Q: What static permittivity has been measured for CdS (clamped (constant strain), along c)?
A: 9.5.

Q: What static permittivity has been measured for Pb0.5Ca0.5Fe0.5Ta0.5O3 (ceramic, cubic perovskite, microwave frequency, 3.8% porosity, uncorrected, sintered at 1250 C)?
A: 84.

Q: What static permittivity has been measured for BaSO4 (barite, at high radio frequency, along a)?
A: 7.6.

Q: What static permittivity has been measured for Ba2NaNb5O15 (constant strain (clamped), along b, 296 K)?
A: 227.

Task: give the experimental result for SiO2 (at 30 MHz, in the basal plane, 290 to 295 K).
Answer: static permittivity 4.3

Task: give the experimental result for ZrSiO4 (I41/amd, zircon, at high radio frequency, in the basal plane).
Answer: static permittivity 13

Q: What static permittivity has been measured for CaCO3 (tensor component 11, at 94 GHz, along a, 298 K)?
A: 8.7.

Q: What static permittivity has been measured for GaSb (zincblende, 298 K)?
A: 16.

Task: give the experimental result for PbI2 (0.5-3 MHz, 293 K).
Answer: static permittivity 21

Q: What static permittivity has been measured for Ba1.9Sm4.0667Ti9O26 (ceramic, microwave frequency)?
A: 78.

Q: What static permittivity has been measured for Ca(Li0.283Nb0.567Ti0.15)O3 (ceramic, microwave frequency, oxygen deficient)?
A: 39.

Q: What static permittivity has been measured for SiO2 (amorphous, film, approximate value)?
A: 3.9.

Task: give the experimental result for PbS (Fm-3m, NaCl type, 300 K).
Answer: static permittivity 172

Q: What static permittivity has been measured for CaMg0.2Ta0.4Ti0.4O3 (ceramic, microwave frequency)?
A: 60.

Q: What static permittivity has been measured for BaTiO3 (along polar axis, constant stress (free), along c)?
A: 168.

Task: give the experimental result for KH2AsO4 (tetragonal, small-signal, in the basal plane, 298 K).
Answer: static permittivity 62

Task: give the experimental result for Mg4Nb1.5Ta0.5O9 (ceramic, microwave frequency).
Answer: static permittivity 12

Task: give the experimental result for SrSnO3 (ceramic, at 1 MHz, 293 K).
Answer: static permittivity 18

Q: What static permittivity has been measured for PbNb2O6 (ceramic, poled, parallel to poling axis, unclamped, typical value)?
A: 240.

Q: What static permittivity has been measured for CaCO3 (calcite, in the basal plane)?
A: 8.8.

Q: What static permittivity has been measured for CaS?
A: 9.3.

Task: give the experimental result for Si (at 1 MHz and 3 GHz).
Answer: static permittivity 12

Q: What static permittivity has been measured for Ba2Ti9O20 (ceramic, microwave frequency, commercial dielectric resonator)?
A: 40.

Task: give the experimental result for KCl (300 K).
Answer: static permittivity 4.9

Q: What static permittivity has been measured for MgF2 (P42/mnm)?
A: 5.5.

Task: give the experimental result for Ta2O5 (amorphous, film, anodic oxide film).
Answer: static permittivity 27

Task: give the experimental result for ZnO (at 100 kHz, along c, 298 K).
Answer: static permittivity 9.9

Task: give the experimental result for Yb2BaCu0.25Ni0.75O5 (ceramic, microwave frequency).
Answer: static permittivity 13

Q: What static permittivity has been measured for Ag6Mo10O33 (ceramic, microwave, sintered at 500 C)?
A: 14.

Task: give the experimental result for Ba4.78Na1.22Nb9.22Ti0.78O30 (along c, 298 K).
Answer: static permittivity 64

Q: What static permittivity has been measured for Te (crystalline, at 8 mm and 3.2 cm wavelength, along c)?
A: 54.

Q: What static permittivity has been measured for Al2O3 (ceramic, 99.6% alumina)?
A: 10.